Values from experiment

In the laboratory, CdPd(CN)6 (for Cd-N) shows a bond length of 2.27 Å.